Measurements on BN (ceramic, hexagonal, hot-pressed, 97% BN, perpendicular to molding pressure, 830 K) yield a thermal conductivity of 34 W/(m K).
By experiment, one obtains for NaAlSiO4 (nepheline, 295 K) a thermal conductivity of 1.8 W/(m K).